Laboratory data

As measured, MgO (tracer, doped with 380 ppm Li, pO2 1 torr, for O, 1313 to 1423 K) is found to have an activation energy of diffusion of 178 kJ/mol.